{"formula": "RbNiCl3 (P63/mmc, 298 K)", "source": "lab-measured", "unit cell": "a = 6.95 Å, c = 5.9 Å"}
{"formula": "(Sn0.58Bi0.42Se)1.157VSe2 (film, misfit layer)", "source": "lab-measured", "unit cell": "c = 11.89 Å"}
{"formula": "Cu7GeS5I (cubic)", "source": "lab-measured", "unit cell": "a = 10.02 Å"}
{"formula": "CoGeTe (orthorhombic)", "source": "lab-measured", "unit cell": "c = 11.12 Å"}
{"formula": "RuPSe (arsenopyrite type, 298 K)", "source": "lab-measured", "unit cell": "a = 5.97 Å"}
{"formula": "Na7Al2Sb5 (monoclinic)", "source": "lab-measured", "unit cell": "a = 8.19 Å, b = 13.59 Å, c = 7.72 Å"}
{"formula": "Mn (δ, cI2, phase stable above 1135 C)", "source": "lab-measured", "unit cell": "a = 3.08 Å"}
{"formula": "Hf3N2 (R-3m, powder, ε)", "source": "lab-measured", "unit cell": "a = 3.21 Å, c = 23.26 Å"}
{"formula": "MnFe2O4 (Fd-3m, spinel, fired 1400 °C in air, water quenched)", "source": "lab-measured", "unit cell": "a = 8.52 Å"}
{"formula": "Mn2.97Co0.03GaC (Pm-3m, ceramic, cubic perovskite)", "source": "lab-measured", "unit cell": "a = 3.89 Å"}
{"formula": "YbF3 (orthorhombic YF3 type)", "source": "lab-measured", "unit cell": "a = 6.22 Å, b = 6.79 Å, c = 4.43 Å"}
{"formula": "Nd1.9Ba1.1Cu3O6.99 (powder, Nd213 high-temperature orthorhombic, B2mm, quenched from 1000 °C in air)", "source": "lab-measured", "unit cell": "a = 7.79 Å, b = 3.83 Å, c = 23.15 Å"}
{"formula": "Ag2BaSnS4 (orthorhombic)", "source": "lab-measured", "unit cell": "b = 7.13 Å"}
{"formula": "(Pb2FeS3)0.58NbS2 (orthorhombic misfit layer, both sublattices)", "source": "lab-measured", "unit cell": "b = 5.8 Å"}
{"formula": "Mg6Cr2(CO3)(OH)16(H2O)4 (stichtite)", "source": "lab-measured", "unit cell": "a = 6.19 Å, c = 46.47 Å"}
{"formula": "Li2Al17.42O27.13 (spinel type, disordered, Al2O3 solubility limit in LiAl5O8, formed near 1900 C)", "source": "lab-measured", "unit cell": "a = 7.91 Å"}
{"formula": "Mo3Ge (Pm-3n, β-W type)", "source": "lab-measured", "unit cell": "a = 4.93 Å"}
{"formula": "YTiO3 (orthorhombic perovskite)", "source": "lab-measured", "unit cell": "a = 5.34 Å, b = 5.69 Å, c = 7.62 Å"}
{"formula": "Li2ZnSiO4 (monoclinic P21/n)", "source": "lab-measured", "unit cell": "a = 6.26 Å, b = 10.6 Å, c = 5.02 Å"}
{"formula": "Gd1.3Pr1.7Ga0.5Fe4.5O12 (Ia-3d, garnet)", "source": "lab-measured", "unit cell": "a = 12.56 Å"}
{"formula": "V2C (hcp)", "source": "lab-measured", "unit cell": "a = 2.9 Å, c = 4.58 Å"}
{"formula": "C (R-3m, rhombohedral graphite, hexagonal axes)", "source": "lab-measured", "unit cell": "a = 2.46 Å, c = 10.06 Å"}
{"formula": "Fe0.910O", "source": "lab-measured", "unit cell": "a = 4.28 Å"}
{"formula": "V74.8Ce0.2Si25 (Pm-3n, Cr3Si type, solid solution saturated at 800 C)", "source": "lab-measured", "unit cell": "a = 4.73 Å"}